{"formula": "FeS2", "source": "measured", "refractive index": 3.07}